Values from experiment

formula & method & static permittivity \\
\hline
PbSe (rock salt, 300 K) & experiment & 210 \\
Pb(Zn0.2933Nb0.5867Ti0.12)O3 (tetragonal, constant stress, poled along the measured direction, along [001]) & experiment & 900 \\
AlN (approximate) & experiment & 8 \\
LiNbO3 (rhombohedral, 3m, unclamped, along c) & experiment & 32 \\
CuSO4(H2O)5 & experiment & 6.5 \\
Ba0.95Sr0.05Zn0.3167Ga0.025Ta0.6583O3 (ceramic, microwave frequency, sintered 1525 C, annealed 1275 C) & experiment & 29 \\
RbBr & experiment & 4.51 \\
AlN (at 10 GHz) & experiment & 8.7 \\
CeO2 (Fm-3m, ceramic, fluorite, microwave frequency, about 94% dense) & experiment & 24 \\
Ba2NaNb5O15 (clamped, eps22, along b) & experiment & 205 \\
RbCl (Fm-3m, NaCl structure, at 1.6 kHz, 298 K) & experiment & 4.81 \\
Pb(In0.5Nb0.5)0.24(Mg0.3333Nb0.6667)0.49Ti0.27O3 (perovskite, 3m, single-domain, [111]-poled, constant stress, in the basal plane, 298 K) & experiment & 5800 \\
Ba0.29Sr0.71(Zr0.973Ti0.027)O3 (ceramic, microwave frequency) & experiment & 38 \\
Ba0.6Sr0.4TiO3 (film, 240 nm MOSD film on PtSi, 293 K) & experiment & 176 \\
NiWO4 (epsilon22, at 5-500 kHz, along b, 298 K) & experiment & 13.6 \\
PbZr0.55Ti0.45O3 (film, 3.3 um thick film on Pt(111)/Ti/SiO2/Si) & experiment & 1250 \\
Al2O3 (α, 298 K) & experiment & 10.43 \\
SrTiO3 (at 1 MHz, zero bias, approximate, 300 K) & experiment & 350 \\
HfO2 (monoclinic) & experiment & 17 \\
PbZr0.2Ti0.8O3 (film, tetragonal perovskite, at 33 Hz, sol-gel film on Pt/Ti/Si) & experiment & 260 \\
SiO2 (amorphous, fused silica, 10^2-10^10 Hz, 300 K) & experiment & 3.78 \\
BaMgF4 (neither constant stress nor constant strain, along a) & experiment & 14.75 \\
Ba3ZnNb2O9 (ceramic, microwave frequency, annealed in N2) & experiment & 41 \\
FeCO3 (siderite, along c) & experiment & 6.9 \\
Rb2CO3 (at 5 kHz, 298 K) & experiment & 4.87 \\
Ba(Dy0.3Bi0.2Nb0.5)O3 (ceramic, microwave frequency) & experiment & 48.6 \\
NaCl (298 K) & experiment & 5.6 \\
Ba2NaNb5O15 (constant stress (free), along b, 296 K) & experiment & 247 \\
HgTe (F-43m, zincblende, low frequency, 77 K) & experiment & 21 \\
InSb (F-43m, zincblende, 300 K) & experiment & 17.7 \\
ZnTa2O6 (ceramic, microwave frequency) & experiment & 38 \\
Ba0.5Sr0.5TiO3 (film, 200 nm film, LS-CVD, Pt electrodes) & experiment & 300 \\